Values from experiment

By experiment, one obtains for CaF2 (bulk) a band gap of 12.1 eV.
By experiment, one obtains for PbS (Fm-3m, rock-salt, direct, 300 K) a band gap of 0.41 eV.
By experiment, one obtains for CdGeP2 (I-42d, chalcopyrite, direct, band-band peak, E parallel to c, undoped, photoluminescence, 77 K) a band gap of 1.8 eV.
By experiment, one obtains for SiC (6H, 300 K) a band gap of 3.08 eV.
By experiment, one obtains for Sn (α (gray tin)) a band gap of 0.0 eV.
Measurements on TiO2 (n-type) yield a band gap of 3.0 eV.
By experiment, one obtains for Ga0.8In0.2As (film, direct; epitaxial single crystal on (100) GaAs, n = 1e17-1e18 cm-3, electroreflectance, 300 K) a band gap of 1.13 eV.
Measurements on Cu3SbSe4 yield a band gap of 0.32 eV.
By experiment, one obtains for K2Sn4S9 (orthorhombic) a band gap of 2.66 eV.
Measurements on SiC (P63mc, 6H, 298 K) yield a band gap of 3.02 eV.
Measurements on InAs (F-43m, zincblende, direct, optical, 0 K) yield a band gap of 0.42 eV.
By experiment, one obtains for K3Ta3Si2O13 (powder) a band gap of 4.1 eV.
By experiment, one obtains for GaP (polycrystal, indirect, photovoltaic and luminescence) a band gap of 2.19 eV.
Measurements on BiI3 (indirect, low temperature) yield a band gap of 2.01 eV.
Measurements on InAs (direct, 300 K) yield a band gap of 0.36 eV.
Measurements on CaFe2O4 (orthorhombic) yield a band gap of 1.9 eV.